Measured properties

As measured, Fe (α and δ, chemical diffusion, for Sn, 1183 to 1680 K) is found to have a diffusion prefactor D0 of 0.931 cm²/s. Mg2SiO4 (MgSiO3 buffered, for Si, along [010], 1523 to 1793 K) was studied experimentally, and its diffusion prefactor D0 equals 0.005 cm²/s. As measured, Fe (α, for Fe, 973 to 1063 K) is found to have a diffusion prefactor D0 of 2.9 cm²/s. As measured, GaAs (for S, 1273 to 1573 K) is found to have a diffusion prefactor D0 of 0.0185 cm²/s. As measured, Fe (Fm-3m, polycrystal, γ, for Hf, 1371 to 1626 K) is found to have a diffusion prefactor D0 of 3600 cm²/s. As measured, Fe (ferrite, for Cr) is found to have a diffusion prefactor D0 of 2.4 cm²/s. As measured, Al2O3 (for Al) is found to have a diffusion prefactor D0 of 0.072 cm²/s. As measured, Fe (Im-3m, alpha, chemical diffusion, for Ti, 1348 to 1498 K) is found to have a diffusion prefactor D0 of 3.15 cm²/s. Ag (for Pb, 973 to 1208 K) was studied experimentally, and its diffusion prefactor D0 equals 0.22 cm²/s. Hf (β (bcc), for Hf) was studied experimentally, and its diffusion prefactor D0 equals 0.0011 cm²/s. Tl (α, for Tl, in the basal plane, 408 to 503 K) was studied experimentally, and its diffusion prefactor D0 equals 0.4 cm²/s. GaP (for Fe, 1253 to 1453 K) was studied experimentally, and its diffusion prefactor D0 equals 0.16 cm²/s. Fe (Im-3m, bcc, paired with paramagnetic Q 287.0 kJ/mol, for W) was studied experimentally, and its diffusion prefactor D0 equals 150 cm²/s. As measured, Cu (for Cu) is found to have a diffusion prefactor D0 of 0.69 cm²/s. As measured, Pb (165 C to melting point, for Pb) is found to have a diffusion prefactor D0 of 0.7 cm²/s. Ag (for Ag, 893 to 1073 K) was studied experimentally, and its diffusion prefactor D0 equals 1 cm²/s. InAs (Zn concentration 4.5e19 per cm3, for Zn) was studied experimentally, and its diffusion prefactor D0 equals 0.0042 cm²/s. As measured, Fe (α, chemical diffusion, dilute solute, for C, 313 to 623 K) is found to have a diffusion prefactor D0 of 0.00394 cm²/s. As measured, Al2O3 (paired with activation energy 637 kJ/mol, for O) is found to have a diffusion prefactor D0 of 1900 cm²/s. As measured, Pt (for H, 873 to 1173 K) is found to have a diffusion prefactor D0 of 0.006 cm²/s. As measured, CdTe (at P(Cd, c.s.), for In, 873 to 1173 K) is found to have a diffusion prefactor D0 of 0.000329 cm²/s. As measured, Mg (P63/mmc, hcp (A3), for Mg, in the basal plane, 775 to 906 K) is found to have a diffusion prefactor D0 of 1.75 cm²/s. As measured, Ag (Fm-3m, fcc, for O) is found to have a diffusion prefactor D0 of 0.0037 cm²/s. As measured, Pd (dilute hydrogen isotope in solid Pd, for D, 293 to 373 K) is found to have a diffusion prefactor D0 of 0.0025 cm²/s. Ni (bulk self-diffusion, from surface step fluctuations, for Ni) was studied experimentally, and its diffusion prefactor D0 equals 1.4 cm²/s. Al (for Al) was studied experimentally, and its diffusion prefactor D0 equals 0.18 cm²/s. As measured, SiO2 (amorphous, film, dry oxide, low-dose implanted B, for B, 1323 to 1473 K) is found to have a diffusion prefactor D0 of 22 cm²/s. As measured, Al0.97Mg0.03 (interdiffusion, for Mg, 690 to 818 K) is found to have a diffusion prefactor D0 of 0.32 cm²/s. Co (for Co) was studied experimentally, and its diffusion prefactor D0 equals 0.8 cm²/s. InSb (for Sb, 748 to 790 K) was studied experimentally, and its diffusion prefactor D0 equals 3.1e+13 cm²/s. Be (for Cu, in the basal plane, 693 to 1273 K) was studied experimentally, and its diffusion prefactor D0 equals 0.42 cm²/s. As measured, CdS (for Cd, 1073 to 1273 K) is found to have a diffusion prefactor D0 of 3.4 cm²/s.